In the laboratory, KTbP4O12 (α) shows a unit cell of a = 7.23 Å, b = 8.35 Å, c = 7.92 Å.
In the laboratory, BiVO4 (I41/amd, dreyerite, zircon type) shows a unit cell of a = 7.303 Å.
In the laboratory, Pd5B2 (monoclinic) shows a unit cell of a = 12.786 Å, b = 4.955 Å, c = 5.472 Å.
According to lab measurements, PuCo2 (Fd-3m, MgCu2 type) has a unit cell of a = 7.061 Å.
According to lab measurements, NaY(SO4)2 (powder, monoclinic) has a unit cell of a = 4.677 Å, b = 6.864 Å, c = 9.566 Å.
In the laboratory, Al4.53Si1.31Ti0.17O9.74 (powder, mullite, 4.2 wt% TiO2, formula from wt% analysis) shows a unit cell of a = 7.564 Å, b = 7.701 Å, c = 2.893 Å.
In the laboratory, CoPt (P4/mmm, L1_0) shows a unit cell of a = 3.8 Å, c = 3.7 Å.
According to lab measurements, Ni2P (C22) has a unit cell of a = 5.86 Å, c = 3.37 Å.